## BaS (Fm-3m, NaCl type, to CsCl type (coordination 6 to 8))
Experimental results
transition pressure: 6.5 GPa

## P (to simple cubic, 300 K)
Experimental results
transition pressure: 10 GPa

## ZnS (Fm-3m, halite structure, to orthorhombic Cmcm structure)
Experimental results
transition pressure: 65 GPa

## GaAs (F-43m, zincblende, to orthorhombic GaAs-II, onset of transition)
Experimental results
transition pressure: 12.5 GPa

## HgTe (F-43m, zincblende, to distorted zincblende, alternative sequence, 298 K)
Experimental results
transition pressure: 2.25 GPa

## K8Si46 (Pm-3n, type I clathrate, to isostructural volume-collapsed phase)
Experimental results
transition pressure: 23 GPa

## Fe (bcc, to hexagonal epsilon-Fe)
Experimental results
transition pressure: 16 GPa

## HgBr2 (III, to IV, 423 K)
Experimental results
transition pressure: 3.6873 GPa

## Se (bco, to beta-Po structure)
Experimental results
transition pressure: 60 GPa

## InAs (F-43m, zincblende, to NaCl structure)
Experimental results
transition pressure: 7 GPa

## Cs (Fm-3m, fcc (Cs III), to tetragonal ct(4) Cs IV)
Experimental results
transition pressure: 4.3 GPa

## HgSe (cinnabar, to NaCl structure, onset)
Experimental results
transition pressure: 14.6 GPa

## N2 (solid, to amorphous semiconducting nonmolecular nitrogen, on compression, kinetically hindered, 300 K)
Experimental results
transition pressure: 150 GPa

## Bi (second of three transitions, from a high-pressure phase, 298 K)
Experimental results
transition pressure: 2.7 GPa

## CuInSe2 (chalcopyrite, to high-pressure cubic phase, 300 K)
Experimental results
transition pressure: 6 GPa

## GaAs (F-43m, zincblende, to orthorhombic GaAs(II); thermodynamic transition, 300 K)
Experimental results
transition pressure: 12 GPa

## ZnO (P63mc, wurtzite, to rocksalt, approximate)
Experimental results
transition pressure: 10 GPa

## Gd (to dhcp, 300 K)
Experimental results
transition pressure: 9 GPa

## GaAs (Cmcm, GaAs-II (Cmcm), to cinnabar, first appearance on pressure decrease)
Experimental results
transition pressure: 11.9 GPa

## InN (to rocksalt)
Experimental results
transition pressure: 12 GPa

## K0.7Na0.3AlSi3O8 (I4/m, hollandite-I, to monoclinic I2/m hollandite-II, second-order, approximate value)
Experimental results
transition pressure: 16 GPa

## ReO3 (compressibility collapse, to phase with tilted octahedra)
Experimental results
transition pressure: 0.52 GPa

## BAs (F-43m, zincblende, to amorphous, on loading)
Experimental results
transition pressure: 125 GPa

## Ge2Sb2Te5 (trigonal, to orthorhombic GeS type, on compression, 298 K)
Experimental results
transition pressure: 17 GPa